Experimental results

- Ge (acceptor, one of two levels, for Mn): defect level above the valence band (measured) 0.42 eV
- Si (donor, deep, for Fe): defect level above the valence band (measured) 0.39 eV
- GaAs (activation energy of Hall constant, for Cu): defect level above the valence band (measured) 0.145 eV
- GaAs (acceptor, for Ni, 200 to 300 K): defect level above the valence band (measured) 0.21 eV
- Y3Al5O12 (Ia-3d, garnet, deep donor (0/+), Ce3+/Ce4+, Y site, for Ce): defect level above the valence band (measured) 2.4 eV
- Si (donor, substitutional Au, interstitial V, for Au-V pair): defect level above the valence band (measured) 0.42 eV
- Ge (acceptor, for Cr, 300 K): defect level above the valence band (measured) 0.12 eV
- GaAs (F-43m, acceptor, for C): defect level above the valence band (measured) 0.027 eV
- GaAs (acceptor associated with As vacancy, for As vacancy): defect level above the valence band (measured) 0.12 eV
- Si (for Cd): defect level above the valence band (measured) 0.55 eV
- SiC (acceptor, second of two levels, simplified model analysis, for Be): defect level above the valence band (measured) 0.6 eV
- Ge (substitutional Cu, -/2- transition, dislocated high-purity Ge, for Cu): defect level above the valence band (measured) 0.33 eV
- SiC (R3m, 15R, acceptor, thermal ionisation, for B): defect level above the valence band (measured) 0.39 eV
- Si (irradiated, boron-doped, for Bi-Bs pair): defect level above the valence band (measured) 0.3 eV
- Ge (acceptor, ionization energy in p-type Ge, for Cu): defect level above the valence band (measured) 0.04 eV
- Si (for B): defect level above the valence band (measured) 0.044 eV